Values from experiment

## NbN (film, main loss peak, approximate; weaker peak near 15 eV; 5 nm film, 298 K)
Lab-measured results
bulk plasmon energy: 24 eV

## Sb (film, maximum of Im(1/eps) from reflectance)
Lab-measured results
bulk plasmon energy: 14.8 eV

## Na (averaged over plasmon momenta, slightly above long-wavelength limit)
Lab-measured results
bulk plasmon energy: 5.9 eV

## Sn
Lab-measured results
bulk plasmon energy: 14.2 eV

## LiF (Fm-3m, NaCl structure)
Lab-measured results
bulk plasmon energy: 24.9 eV

## AlN (P63mc, wurtzite, from optical loss function, high-purity crystal)
Lab-measured results
bulk plasmon energy: 24 eV

## Ti0.84Al0.16 (P63/mmc, α (hcp))
Lab-measured results
bulk plasmon energy: 17.3 eV

## Li
Lab-measured results
bulk plasmon energy: 6.6 eV